ZnF2(Pb5(CrO4)3SiO4)2 (P-1, hemihedrite) by measurement -> density 6.43 g/cm³
LiNbO3 by measurement -> density 4.612 g/cm³
Sb (rhombohedral) by measurement -> density 6.618 g/cm³
Hg4(SO4)N2 (F-43m, gianellaite, calculated from cell) by measurement -> density 7.13 g/cm³
Te (hexagonal, solid at the melting point, 725 K) by measurement -> density 6.1 g/cm³
KAl2(AlSi3O10)(OH)2 (muscovite) by measurement -> density 2.82 g/cm³
PbCl2 (specific gravity) by measurement -> density 5.85 g/cm³
Er4C2I6 (Pnnm, X-ray density, 293 K) by measurement -> density 5.87 g/cm³
UBe13 (cubic) by measurement -> density 4.373 g/cm³
Al2O3 (sapphire, synthetic sapphire, 293 K) by measurement -> density 4 g/cm³
Al2Si2O5(OH)4 (powder, kaolin, pigment, printed as specific gravity) by measurement -> density 2.5 g/cm³
MgSO4(H2O)4 (P21/c, starkeyite, calculated from X-ray cell) by measurement -> density 2.007 g/cm³
CuAg7HgPb7Sb24S48 (andreadiniite, calculated from X-ray cell) by measurement -> density 5.36 g/cm³
Cu5GdS4 (hexagonal Cu5RTe4 type) by measurement -> density 5.25 g/cm³
Mg2SiO4 (olivine) by measurement -> density 3.224 g/cm³
NO2ClO4 (monoclinic) by measurement -> density 2.23 g/cm³
Sb2O3 (senarmontite, natural mineral, specific gravity) by measurement -> density 5.5 g/cm³
Mg(OH)2 (brucite, specific gravity of mineral) by measurement -> density 2.39 g/cm³
SnTe3O8 (cubic, calculated from lattice parameter) by measurement -> density 6.04 g/cm³
Mg2Al4Si5O18 (cordierite) by measurement -> density 2.51 g/cm³
TaC (listed as bulk density) by measurement -> density 14.7 g/cm³
AlO(OH) (böhmite) by measurement -> density 3.05 g/cm³
BaFCl (Eu-doped phosphor) by measurement -> density 4.56 g/cm³
Tm2O3 by measurement -> density 8.77 g/cm³